| composition | linear thermal expansion coefficient [10⁻⁶/K], experimental |
|---|---|
| SrSmCo2O6 (double perovskite, oxygen-deficient (O6-delta), wide-range average, may include chemical expansion, 298 to 1123 K) | 23 |
| Al (298 to 373 K) | 24 |